CePt4Ge12 is a metallic conductor, and has no band gap.

PtGa2 has a band gap of 0 eV. It is a metal.

It takes around 0.5 eV to lift an electron across the band gap of platinum diarsenide (PtAs2).

PtTh is a metal (E_g = 0 eV).